Researchers measured Mo (zero-coverage limit, film or filament, for CO, 298 K) and found that its heat of adsorption is 60 kcal/mol.
Researchers measured W (initial heat, per mole of gas molecules, for N2) and found that its heat of adsorption is 95 kcal/mol.
Researchers measured Pt ((111) face, for CH4) and found that its heat of adsorption is 3.6 kcal/mol.
Researchers measured Ni ((111) face, initial heat of chemisorption, for CO) and found that its heat of adsorption is 27 kcal/mol.